Experimental results

## CdTe
Experimental results
ionisation energy: 5.7 eV

## GaAs ((001) face, c(2x8) reconstruction, work function plus Fermi level position)
Experimental results
ionisation energy: 5.5 eV

## CuSbS2 (surface cleaned in vacuo, no thermal treatment, Sb- and S-rich surface)
Experimental results
ionisation energy: 5 eV

## Cu2O
Experimental results
ionisation energy: 5.4 eV

## Cs3Sb (film, effective photoemission threshold of photocathode)
Experimental results
ionisation energy: 2 eV

## Cu2ZnSnS4
Experimental results
ionisation energy: 5.3 eV

## AlAs
Experimental results
ionisation energy: 6 eV

## CuSbS2
Experimental results
ionisation energy: 5 eV